Measured properties

Researchers measured Ca4MgB12As2O28(H2O)18 (teruggite) and found that its unit cell is b = 19.92 Å. When Mn (cubic (complex), 293 K) is measured, the unit cell is a = 8.912 Å. Researchers measured PbO (yellow orthorhombic) and found that its unit cell is c = 5.891 Å. When NaScF4 (hexagonal) is measured, the unit cell is a = 12.97 Å, c = 9.27 Å. Researchers measured Ru11B8 (orthorhombic) and found that its unit cell is a = 11.609 Å, b = 11.342 Å, c = 2.836 Å. When CuTb3SnS7 (hexagonal) is measured, the unit cell is a = 9.751 Å, c = 6.157 Å. When Li0.5Cr0.5Ga2O4 (spinel) is measured, the unit cell is a = 8.202 Å. Researchers measured LaTe (Fm-3m, NaCl type) and found that its unit cell is a = 6.409 Å. Researchers measured Ca4PtO6 (R-3c, K4CdCl6 type) and found that its unit cell is a = 9.332 Å, c = 11.264 Å. Researchers measured GdFe3 (rhombohedral) and found that its unit cell is a = 5.157 Å, c = 24.7 Å. Researchers measured W0.50Ta0.50Se2 (R-3m, powder, CdCl2 type) and found that its unit cell is a = 3.367 Å, c = 19.186 Å. When ZnPS3 (monoclinic) is measured, the unit cell is b = 10.342 Å. When Pb4La2Se7 (I-43d, Th3P4 type) is measured, the unit cell is a = 8.923 Å. When FePO4(H2O)2 (metastrengite) is measured, the unit cell is a = 5.29 Å, b = 9.77 Å, c = 8.73 Å. When NaHg (orthorhombic) is measured, the unit cell is a = 7.19 Å, b = 10.79 Å, c = 5.21 Å. When BaSe is measured, the unit cell is a = 6.6 Å.